As measured, K (bcc) is found to have a work function of 2.22 eV.